Laboratory data

Q: What Curie-Weiss temperature has been measured for Ho (P63/mmc, hcp, Curie-Weiss fit above 140 K, along c)?
A: 73 K.

Task: give the experimental result for MnS (α).
Answer: Curie-Weiss temperature -482 K

Q: What Curie-Weiss temperature has been measured for DyCr6Al6 (I4/mmm, ThMn12 type)?
A: -5 K.

Task: give the experimental result for ErAu2 (I4/mmm).
Answer: Curie-Weiss temperature -4 K

Q: What Curie-Weiss temperature has been measured for DyAlO3 (powder, Curie-Weiss fit above 625 K)?
A: -79 K.

Task: give the experimental result for FeCl3 (150 to 400 K).
Answer: Curie-Weiss temperature -12 K

Q: What Curie-Weiss temperature has been measured for CeAl2 (high-temperature Curie-Weiss fit)?
A: -32 K.

Task: give the experimental result for FeTe2 (Pnnm, marcasite (C18), fit below about 550 K).
Answer: Curie-Weiss temperature -67 K

Q: What Curie-Weiss temperature has been measured for ErP (fit above 4 K)?
A: 0 K.

Q: What Curie-Weiss temperature has been measured for Mn0.50Ga0.50 (673 to 958 K)?
A: -377 K.

Task: give the experimental result for Fe0.4Co0.6Ti.
Answer: Curie-Weiss temperature 38 K

Q: What Curie-Weiss temperature has been measured for LaNiO3 (fit with temperature-independent susceptibility)?
A: -5 K.

Q: What Curie-Weiss temperature has been measured for CeS (Fm-3m, cubic)?
A: -45 K.

Q: What Curie-Weiss temperature has been measured for Co0.50Ni0.50Al (Curie-Weiss fit with temperature-independent term)?
A: -266 K.

Q: What Curie-Weiss temperature has been measured for GeFe2O4 (spinel)?
A: -15 K.

Task: give the experimental result for CuLiVO4 (orthorhombically distorted spinel, fit above 100 K).
Answer: Curie-Weiss temperature -30 K

Q: What Curie-Weiss temperature has been measured for Pd0.955Mn0.045 (polycrystal, fit up to 40 K)?
A: 3.6 K.

Q: What Curie-Weiss temperature has been measured for Co0.48Ga0.52 (slow-cooled)?
A: -100 K.

Task: give the experimental result for EuNi2P2.
Answer: Curie-Weiss temperature -124 K

Task: give the experimental result for HoRhIn5 (along [100]).
Answer: Curie-Weiss temperature -27 K

Task: give the experimental result for Na0.6CoO2 (Curie-Weiss fit with temperature-independent term).
Answer: Curie-Weiss temperature -142 K

Task: give the experimental result for GdAg (Pm-3m, CsCl type).
Answer: Curie-Weiss temperature -77 K

Task: give the experimental result for Nd (P63/mmc, α, in the basal plane).
Answer: Curie-Weiss temperature 5 K

Q: What Curie-Weiss temperature has been measured for CeIr3Si2 (Imma, polycrystal, ErRh3Si2 type, Curie-Weiss fit 100-300 K)?
A: -32 K.

Q: What Curie-Weiss temperature has been measured for EuPd2Si2?
A: 3 K.

Task: give the experimental result for MnAs (P63/mmc, NiAs type).
Answer: Curie-Weiss temperature 293 K

Q: What Curie-Weiss temperature has been measured for La12Fe57.5As41 (Pmmn, modified Curie-Weiss fit 150-300 K, 0.5 T parallel to ac plane)?
A: 128.5 K.

Task: give the experimental result for Fe2F5(H2O)2 (powder).
Answer: Curie-Weiss temperature -256.1 K

Task: give the experimental result for MnS (β).
Answer: Curie-Weiss temperature -975 K

Task: give the experimental result for Pt0.975Mn0.025 (approximate value, dilute spin glass alloy, fit above freezing temperature, for Mn).
Answer: Curie-Weiss temperature -1 K

Q: What Curie-Weiss temperature has been measured for Ho0.5Pr0.5Al2?
A: 15 K.

Task: give the experimental result for CePt2Sn2.
Answer: Curie-Weiss temperature -25 K